[measured] Ce(Os0.6Fe0.4)2Al10 (polycrystal, magnetic phase transition T0, antiferromagnetic order proposed): Néel temperature = 27 K
[measured] Ho5Co6Sn18 (I41/acd, Tb5Rh6Sn18 type, antiferromagnetic-like transition below a ferromagnetic one): Néel temperature = 7.6 K